Measured properties

Fe3Si (Fm-3m, BiF3 type) was studied experimentally, and its linear thermal expansion coefficient equals 11 10⁻⁶/K.
Mg (P63/mmc, along c) was studied experimentally, and its linear thermal expansion coefficient equals 25.1 10⁻⁶/K.
Mg2SiO4 (ceramic, forsterite, ceramic insulator, not fully dense) was studied experimentally, and its linear thermal expansion coefficient equals 11 10⁻⁶/K.
As measured, PbS (cubic) is found to have a linear thermal expansion coefficient of 19 10⁻⁶/K.
As measured, BaPrFe2O6 (oxygen-deficient (O6-δ), below about 250 °C, before chemical expansion onset) is found to have a linear thermal expansion coefficient of 13.4 10⁻⁶/K.
ZrV2O7 (373 to 1073 K) was studied experimentally, and its linear thermal expansion coefficient equals -10.8 10⁻⁶/K.
As measured, RbH2PO4 (along c) is found to have a linear thermal expansion coefficient of 42.5 10⁻⁶/K.
As measured, W (298 to 573 K) is found to have a linear thermal expansion coefficient of 4.6 10⁻⁶/K.
BeO (ceramic, ceramic of density 2.80 g/cm3, 298 to 573 K) was studied experimentally, and its linear thermal expansion coefficient equals 6.8 10⁻⁶/K.
As measured, CaAl2SiO6 (pyroxene, along a, 298 to 1473 K) is found to have a linear thermal expansion coefficient of 8.8 10⁻⁶/K.
As measured, Bi2O3 (δ, mean over a temperature range, 923 to 1098 K) is found to have a linear thermal expansion coefficient of 24 10⁻⁶/K.
GaAs (F-43m, zinc blende, 300 K) was studied experimentally, and its linear thermal expansion coefficient equals 6.03 10⁻⁶/K.